Reported measurements

composition & method & refractive index \\
\hline
SiO2 (amorphous, at 410 nm, fused silica) & experiment & 1.469 \\
FeCr2O4 (at 589 nm, chromite) & experiment & 2.1 \\
SnO2 (P42/mnm, at 589 nm, cassiterite, along c, 298 K) & experiment & 2.093 \\
CsI (nominal over transparency range) & experiment & 1.76 \\
HfO2 (film) & experiment & 2.01 \\
AlN (at 600 nm, along c, 300 K) & experiment & 2.206 \\
Na2Si2O5 (P21/c, at 589 nm, natrosilite, middle principal value) & experiment & 1.51 \\
SnO2 (P42/mnm, at 589 nm, cassiterite (rutile type), in the basal plane) & experiment & 2.001 \\
KClO4 (orthorhombic) & experiment & 1.4737 \\
Ca2MgSi2O7 (at 589 nm, middle principal value) & experiment & 1.6391 \\
InSb (at photon energy near the band gap, 300 K) & experiment & 4.2 \\
LaF3 (film, at 1000 nm) & experiment & 1.57 \\